Values from experiment

[experimental] MgTiO3 (rhombohedral): density = 3.84 g/cm³
[experimental] Ni (commercially pure nickel N6): density = 8.89 g/cm³
[experimental] Ni3Se4 (Fd-3m, trüstedite, calculated from X-ray cell): density = 6.62 g/cm³
[experimental] Ni2SiO4 (Fd-3m, spinel): density = 5.35 g/cm³
[experimental] BaSO4 (barite, average for natural mineral samples): density = 4.47 g/cm³
[experimental] Cu (polycrystal, rod): density = 8.96 g/cm³
[experimental] Pb4Cu4Te2O11(SO4)2(OH)2(H2O) (flaggite, X-ray density): density = 6.137 g/cm³
[experimental] Hg2F2 (given as specific gravity): density = 8.73 g/cm³